Experimental results

composition, source, melting point [°C]
Fe (δ), measured, 1536
Li2CO3 (decomposes below melting point), measured, 735